Measured properties

composition	band gap (measured) [eV]
Bi2SmNbO7	2.21
PbSe (Fm-3m, rocksalt, at L point, 298 K)	0.26